formula, source, birefringence
"(NH4)2Mg(SO4)2(H2O)6 (at 589 nm, boussingaultite)", experimental, 0.01
"Na2B4O5(OH)4(H2O)8 (at 589 nm, borax)", experimental, 0.025
"Al2O3 (corundum, approximate)", experimental, 0.009
"CaTiSiO5 (at 589 nm, sphene)", experimental, 0.12